- Ca5Si6O17(H2O)5 (clinotobermorite): unit cell (experimental) a = 11.274 Å, b = 7.344 Å, c = 11.468 Å
- La0.85Ba0.15Fe0.08Mn0.92O3 (R-3c, powder, rhombohedral perovskite): unit cell (experimental) a = 5.556 Å, c = 13.464 Å